Measured properties

- PbTe (300 K): hole mobility (measured) 1000 cm²/(V s)
- Sb2Se3 (Pnma, in the basal plane): hole mobility (measured) 0.7 cm²/(V s)
- Ga0.47In0.53As (F-43m, zincblende, 300 K): hole mobility (measured) 350 cm²/(V s)
- Ga0.473In0.527As (film, 1.6e+15 carriers per cm³, Zn-doped, p-type, epitaxial on InP, Hall, 300 K): hole mobility (measured) 137 cm²/(V s)
- Se (amorphous, heavy holes, 300 K): hole mobility (measured) 0.15 cm²/(V s)
- Cu2O (specimen 1, in the dark, product of Hall constant and conductivity, Hall): hole mobility (measured) 126 cm²/(V s)
- Te: hole mobility (measured) 570 cm²/(V s)
- GaSb (lightly doped, 300 K): hole mobility (measured) 1400 cm²/(V s)
- Cu2FeSnSe4 (p-type, Hall, 100 K): hole mobility (measured) 5 cm²/(V s)
- CdSe (p-type surface layer under gold contact): hole mobility (measured) 50 cm²/(V s)
- CdTe (zincblende and wurtzite not distinguished, 300 K): hole mobility (measured) 80 cm²/(V s)
- PbS (purest available material, drift, 300 K): hole mobility (measured) 1000 cm²/(V s)
- Al0.4Ga0.6N (film, 6.3e+18 carriers per cm³, p-type, Mg-doped, selective co-doping, 298 K): hole mobility (measured) 1 cm²/(V s)
- AgSbS2 (Hall, 300 K): hole mobility (measured) 0.24 cm²/(V s)
- InSb (drift, 300 K): hole mobility (measured) 1250 cm²/(V s)
- Cu2O (film, cubic, p-type, pulsed laser deposited, Hall): hole mobility (measured) 90 cm²/(V s)
- GaAs (F-43m, zincblende, highest value obtained, drift, 300 K): hole mobility (measured) 320 cm²/(V s)
- Al0.37Ga0.63As (film, 4e+17 carriers per cm³, p-type, Zn-doped, LPE, Hall): hole mobility (measured) 99 cm²/(V s)
- GaP (near-intrinsic impurity level, 500 K): hole mobility (measured) 35 cm²/(V s)
- ZnTe (F-43m, zincblende, 300 K): hole mobility (measured) 110 cm²/(V s)
- InAs (pure material, phonon-limited, 300 K): hole mobility (measured) 460 cm²/(V s)
- GaAs (F-43m, zincblende, heavy holes, 300 K): hole mobility (measured) 400 cm²/(V s)
- InP (F-43m, zincblende): hole mobility (measured) 100 cm²/(V s)
- GaAs (p-type layer implanted with Ge and 67Ga, annealed, sheet carrier density about 8e12 per cm2, approximate value, Hall): hole mobility (measured) 80 cm²/(V s)
- Ge0.88Mn0.1Sb0.02Te (1.5e+21 carriers per cm³, p-type, nominal composition, 298 K): hole mobility (measured) 4.5 cm²/(V s)
- SiC (P63mc, 4H, undoped, 298 K): hole mobility (measured) 115 cm²/(V s)
- Bi2Te3 (2.1e+19 carriers per cm³, p-type, undoped, grown from melt with 60.02 mol% Te, 298 K): hole mobility (measured) 204 cm²/(V s)
- InSb (F-43m, zinc blende, approximate): hole mobility (measured) 850 cm²/(V s)
- Ga0.27In0.73P0.40As0.60 (F-43m, zincblende, p-type, acceptor density 1e17 cm-3, 300 K): hole mobility (measured) 80 cm²/(V s)
- TlBr (300 K): hole mobility (measured) 4 cm²/(V s)
- GaP (highest experimental value, Hall, 300 K): hole mobility (measured) 120 cm²/(V s)
- SnO2 (film, 3.4e+16 carriers per cm³, p-type, undoped, oxygen-rich polycrystalline film on quartz glass, 11 days after growth, Hall, 298 K): hole mobility (measured) 6.8 cm²/(V s)